Experimental results

As measured, ZnO (P63mc, wurtzite, direct, 300 K) is found to have a band gap of 3.37 eV. As measured, Ag2SnSe3 (photoelectric measurements, 77 K) is found to have a band gap of 0.84 eV. As measured, Ga0.62In0.38P (electroluminescence, 300 K) is found to have a band gap of 2.21 eV. ZnS was studied experimentally, and its band gap equals 3.71 eV. SnSe (approximate value) was studied experimentally, and its band gap equals 1.0 eV. BaS was studied experimentally, and its band gap equals 4.0 eV. As measured, SiC is found to have a band gap of 2.8 eV. As measured, C (Fd-3m, film, diamond, high-quality CVD film) is found to have a band gap of 5.45 eV. ZnSiP2 (optical measurements, 80 K) was studied experimentally, and its band gap equals 2.27 eV. Ce2S3 was studied experimentally, and its band gap equals 2.0 eV. InN (P63mc, wurtzite, 300 K) was studied experimentally, and its band gap equals 0.63 eV. As measured, CaF2 (Fm-3m, cubic fluorite) is found to have a band gap of 12.1 eV. As measured, P (monolayer, phosphorene (black phosphorus), monolayer, electronic gap, scanning tunneling spectroscopy) is found to have a band gap of 2.05 eV. Si (minimum energy gap) was studied experimentally, and its band gap equals 1.1 eV. As measured, S (α, orthorhombic) is found to have a band gap of 3.8 eV. As measured, CsSn0.5Ge0.5I3 (perovskite) is found to have a band gap of 1.5 eV.